composition & method & refractive index \\
\hline
Mn7(VO4)2(OH)8 (at 589 nm, least principal value) & experiment & 1.74 \\
K2Mg(SO4)2(H2O)6 (P21/c, at 589 nm, picromerite, middle principal value) & experiment & 1.4629 \\
SiO2 (amorphous, at 589 nm, lechatelierite) & experiment & 1.46 \\
Cu(UO2)2(AsO4)2(H2O)8 (P4/nmm, at 589 nm, metazeunerite, natural, Schneeberg; water content may vary, along c) & experiment & 1.623 \\
Fe3Al2Si3O12 (Ia-3d, at 589 nm, almandine) & experiment & 1.82 \\
LiAlO2 (at 589 nm, along c) & experiment & 1.606 \\
KHCO3 (at 589 nm, kalicinite, greatest principal value) & experiment & 1.578 \\
Ca4MnFe4(PO4)6(OH)4(H2O)12 (at 589 nm, zodacite, least principal value) & experiment & 1.598 \\